formula & method & band gap [eV] \\
\hline
SnS2 & experiment & 2.43 \\